Reported measurements

SiO2 (amorphous, 298 K) | measured | Poisson's ratio 0.17
Al72Pd19.5Mn8.5 (quasicrystal) | measured | Poisson's ratio 0.252
Mo (Hill average from single-crystal stiffnesses, 77 K) | measured | Poisson's ratio 0.298
Fe40Ni40B20 (amorphous, 298 K) | measured | Poisson's ratio 0.341
BaSnO3 (ceramic, cubic, about 95% dense, derived from measured E and G, 298 K) | measured | Poisson's ratio 0.22
Si (film, polycrystalline film (polysilicon)) | measured | Poisson's ratio 0.23
Mo | measured | Poisson's ratio 0.307
KI (adiabatic, Hill average of single-crystal elastic constants, 298 K) | measured | Poisson's ratio 0.282
CaMg(CO3)2 (dolomite, isotropic polycrystalline average) | measured | Poisson's ratio 0.3
Ni (polycrystal, wrought, commercial purity 99% Ni) | measured | Poisson's ratio 0.31
WC (ceramic, hot-pressed, W2C second phase present) | measured | Poisson's ratio 0.2
NaBr (Fm-3m, polycrystal, NaCl structure, Voigt-Reuss-Hill average of single-crystal constants, 298 K) | measured | Poisson's ratio 0.264
Mg (P63/mmc, hcp, 298 K) | measured | Poisson's ratio 0.28
Al (>99.5% purity) | measured | Poisson's ratio 0.33
Ti3AlC2 (polycrystal, hot pressed, contains 4.2 wt% TiC) | measured | Poisson's ratio 0.145
ZrC (polycrystal, 298 K) | measured | Poisson's ratio 0.17